Measured properties

Task: give the experimental result for Sr0.88Ca0.12(Li0.25Nb0.75)O3 (ceramic, cubic perovskite, at 9 GHz).
Answer: static permittivity 38.3

Task: give the experimental result for AlN.
Answer: static permittivity 9.8

Q: What static permittivity has been measured for Ag3AsS3 (proustite, clamped, constant strain, in the basal plane)?
A: 20.2.

Task: give the experimental result for GaAs (cubic -43m, constant stress (free)).
Answer: static permittivity 12.5

Q: What static permittivity has been measured for NdGaO3 (ceramic, microwave frequency)?
A: 22.

Task: give the experimental result for Ba3.75Sm9.5Ti18O54 (ceramic, at microwave frequency).
Answer: static permittivity 78.6

Q: What static permittivity has been measured for Pb0.70Ba0.30Nb2O6 (ceramic, poled ceramic, along poling axis (eps33))?
A: 900.

Task: give the experimental result for LiF (low temperature).
Answer: static permittivity 8.5

Task: give the experimental result for GaS (along c).
Answer: static permittivity 5.9

Q: What static permittivity has been measured for CaTiO3 (ceramic, at 100 MHz, 298 K)?
A: 180.

Task: give the experimental result for AlN (ceramic, at 1 MHz, >99.6% purity).
Answer: static permittivity 8.9

Task: give the experimental result for S (polycrystal, freshly cast, static).
Answer: static permittivity 4.05